Experimental results

Na2Cd3(SO4)4 by measurement -> melting point 746 °C
NbSi2 (hexagonal) by measurement -> melting point 1930 °C
MnO (cubic) by measurement -> melting point 1842 °C
PBr3 by measurement -> melting point -40.5 °C
NbC0.99 by measurement -> melting point 3600 °C
Gd by measurement -> melting point 1306 °C
ErCl3 by measurement -> melting point 777 °C
Mg3(VO4)2 by measurement -> melting point 1145 °C
Mo by measurement -> melting point 2636 °C
KHSO4 by measurement -> melting point 222 °C
La2Sn3 by measurement -> melting point 1188 °C
FeB (orthorhombic) by measurement -> melting point 1650 °C